formula & method & unit cell \\
\hline
Sr7Fe6O16 (cubic) & experiment & a = 15.45 Å \\
MnO (doubled magnetic cell, antiferromagnetic state, 80 K) & experiment & a = 8.85 Å \\
Tb5Sb3 (P63/mcm, D8_8) & experiment & a = 8.92 Å, c = 6.304 Å \\
Pr (P63/mmc, A3) & experiment & a = 3.679 Å \\
Li0.44Ga0.56 (Fd-3m, polycrystal, β, NaTl type) & experiment & a = 6.167 Å \\
As2S3 (monoclinic) & experiment & a = 11.48 Å, b = 9.58 Å, c = 4.26 Å \\
Mo2.06S3 (triclinic, 123 K) & experiment & a = 6.06 Å, c = 8.6 Å \\
LiNbO3 (R3c, ferroelectric, hexagonal axes) & experiment & a = 5.15 Å, c = 13.863 Å \\
CuBiS2 (emplectite, Pnma setting) & experiment & a = 6.12 Å, b = 3.89 Å, c = 14.51 Å \\
Rb2NaMoF6 (Fm-3m, powder, elpasolite) & experiment & a = 8.63 Å \\
BN (graphite-like layered) & experiment & a = 2.49 Å \\
Cs2AgAlF6 (R-3m, 12L elpasolite, Cs2NaCrF6 type) & experiment & a = 6.267 Å, c = 30.75 Å \\
V2C & experiment & a = 2.902 Å, c = 4.577 Å \\
SnTe (300 K) & experiment & a = 6.313 Å \\
YbTe (Fm-3m, NaCl type) & experiment & a = 6.353 Å \\
Mg0.375Al0.75Mn1.875O4 (spinel) & experiment & a = 8.29 Å \\